Laboratory data

| composition | defect level below the conduction band [eV], experimental |
|---|---|
| SiC (P63mc, 4H, donor, V4+/V5+, optical threshold peak, n-type sample, for V) | 1.73 |
| GaP (isoelectronic electron trap, for Zn-O nearest-neighbour complex) | 0.3 |
| Si (deep acceptor, for Zn) | 0.5 |
| Si (off-center N, ion implanted and pulsed laser annealed, for N) | 0.33 |
| Si (donor, 0/+ transition, level E3, for substitutional carbon-hydrogen complex) | 0.15 |
| ZnSe (donor, for In) | 0.029 |
| Si (electron-irradiated float-zone NTD silicon, for divacancy) | 0.44 |
| SiC (P63mc, 6H, donor, heavily doped, nitrogen concentration about 3e18 cm-3, for N) | 0.066 |